| composition | density [g/cm³], experimental |
|---|---|
| Hf (α) | 13 |
| Pb3(SbO4)2 (monimolite, 293 K) | 6.6 |